| compound | linear thermal expansion coefficient [10⁻⁶/K], experimental |
|---|---|
| Ta | 6.3 |
| Al (273 to 873 K) | 28.3 |
| Ti3Al (296 to 1273 K) | 12 |
| B4C (ceramic, mean from 30 C to 600 or 1000 C) | 6 |
| Cu3Sn (Cmcm, orthorhombic, 298 to 333 K) | 19 |
| La1.85Sr0.15CuO4 (along a, 293 K) | 11 |
| MgO (1061 K) | 16 |
| ZrC (293 to 1773 K) | 7.98 |